Measured properties

In the laboratory, VO2 (P21/c, M1 monoclinic, short V-V distance in dimerised chain, for V-V) shows a bond length of 2.6 Å.
In the laboratory, Al(SO4)F(H2O)5 (Pbca, khademite, for Al-F) shows a bond length of 1.7 Å.
According to lab measurements, Ti50Ni25Cu25 (austenite, Cu K-edge fit, for Cu-Ti, 343 K) has a bond length of 2.6 Å.
According to lab measurements, NaCuF3 (shortest 2 of 6 bonds, for Cu-F) has a bond length of 1.9 Å.
In the laboratory, Gd12I17C6 (within C2 unit, for C-C) shows a bond length of 1.4 Å.
In the laboratory, AgI (ZnS-type, for Ag-I) shows a bond length of 2.8 Å.
According to lab measurements, LaCoO3 (R-3c, rhombohedral perovskite, for Co-O, 298 K) has a bond length of 1.9 Å.
In the laboratory, SiC (P63mc, wurtzite, average over the four bonds, for Si-C) shows a bond length of 1.9 Å.